Reported measurements

GaN (P63mc, wurtzite) | lab-measured | pressure derivative of the bulk modulus 4.6
NaCl (Fm-3m, B1 (NaCl type), 302.65 K) | lab-measured | pressure derivative of the bulk modulus 5.71